Experimental results

Q: What density has been measured for CdGd6Si2S14 (hexagonal, calculated from X-ray cell)?
A: 5.345 g/cm³.

Q: What density has been measured for KAlSi3O8 (sanidine)?
A: 2.6 g/cm³.

Q: What density has been measured for Zn2(OH)2SO4 (calculated from X-ray cell)?
A: 3.925 g/cm³.

Task: give the experimental result for Eu (293 K).
Answer: density 5.17 g/cm³

Q: What density has been measured for Pb5(AsO4)3Cl (mimetite)?
A: 7.24 g/cm³.

Q: What density has been measured for Zn3B4O9 (triclinic, crystalline)?
A: 4.22 g/cm³.

Q: What density has been measured for MnO2 (P42/mnm, pyrolusite)?
A: 5.08 g/cm³.

Q: What density has been measured for KAu(CN)2 (298 K)?
A: 3.452 g/cm³.

Q: What density has been measured for Al (Fm-3m, fcc)?
A: 2.695 g/cm³.

Q: What density has been measured for CuNd3SiS7 (hexagonal, X-ray density from lattice parameters)?
A: 4.901 g/cm³.

Q: What density has been measured for Te (hexagonal, A8, 293 K)?
A: 6.24 g/cm³.

Q: What density has been measured for B (298 K)?
A: 2.28 g/cm³.

Q: What density has been measured for NaCaAlF6(H2O) (thomsenolite)?
A: 2.96 g/cm³.

Task: give the experimental result for CuAl2Pb(SO4)2(OH)6 (osarizawaite, experimental).
Answer: density 4.037 g/cm³

Task: give the experimental result for Li (isotopically enriched, 99.8% 7Li, 293 K).
Answer: density 0.537 g/cm³

Task: give the experimental result for EuNd2Se4 (I-43d, Th3P4 type).
Answer: density 7 g/cm³

Task: give the experimental result for Ba7.65Ga14.51Si31.84 (Pm-3n, polycrystal, type-I clathrate, spark plasma sintered sample, 298 K).
Answer: density 4.306 g/cm³

Task: give the experimental result for La2C3.
Answer: density 6.08 g/cm³

Q: What density has been measured for Mn16(AsO2OH)3(Si12O30)(OH)14 (schallerite, measured specific gravity)?
A: 3.37 g/cm³.

Task: give the experimental result for ZnIn2S4 (R3m, (III)a layered polytype).
Answer: density 4.42 g/cm³

Q: What density has been measured for ZnI2 (298 K)?
A: 4.73 g/cm³.

Q: What density has been measured for Li3Ge3Se6 (triclinic, calculated from lattice parameters)?
A: 4.255 g/cm³.

Q: What density has been measured for PtAs2 (sperrylite, mineral specific gravity)?
A: 10.5 g/cm³.

Q: What density has been measured for Bi2Te3 (R-3m, tellurobismuthite, calculated from X-ray cell)?
A: 7.857 g/cm³.

Q: What density has been measured for Pd (native palladium, cubic, specific gravity of mineral)?
A: 11.9 g/cm³.

Task: give the experimental result for C (amorphous, film, tetrahedral amorphous carbon, 600 A film, pulsed laser deposited at 44 J/cm2).
Answer: density 3.38 g/cm³

Q: What density has been measured for Na4Al3Si9O24Cl (P42/n, marialite, calculated from X-ray cell)?
A: 2.543 g/cm³.

Task: give the experimental result for C (amorphous, film, sputtered a-C, hydrogen-free, 5% sp3).
Answer: density 2.2 g/cm³

Q: What density has been measured for SiC (298 K)?
A: 3.26 g/cm³.

Q: What density has been measured for NaNO3 (R-3c, nitratine, calculated from X-ray cell)?
A: 2.25 g/cm³.

Task: give the experimental result for Cu2ZnSiS4 (Pmn21, wurtz-stannite, 300 K).
Answer: density 3.968 g/cm³

Task: give the experimental result for ThS2 (Pnma, PbCl2 type).
Answer: density 7.3 g/cm³